Reported measurements

Al2O3 (99.5% pure) | experimental | breakdown field 0.095 MV/cm